Experimental results

| formula | unit cell, experimental |
|---|---|
| LiC6 (stage-1) | c = 3.71 Å |
| Mn(NH2)2 (I41/acd, tetragonal) | a = 10.185 Å, c = 20.349 Å |
| MgZn2 (hexagonal, precipitate in Mg-Zn alloy) | a = 5.2 Å |
| LiF (calculated from density assuming 4 formula units per cubic cell, Avogadro number 6.2e23) | a = 4 Å |
| AuBe5 (MgCu2 type (C15), A sites partly occupied by Be) | a = 6.69 Å |
| Co21Re2B6 (Fm-3m, Cr23C6 type (tau)) | a = 10.516 Å |
| Pb (cF4, 298 K) | a = 4.95 Å |
| Rh(NH3)5Cl3 (orthorhombic) | a = 13.32 Å, b = 6.71 Å, c = 10.42 Å |
| PbTiO3 (ceramic, tetragonal perovskite, sintered at 900 C, 298 K) | a = 3.902 Å |
| Cu2MnSn (cF16) | a = 6.17 Å |
| Ca10(PO4)6(OH)2 (hydroxyapatite) | a = 9.424 Å |
| YVO3 | a = 5.284 Å, b = 5.605 Å, c = 7.587 Å |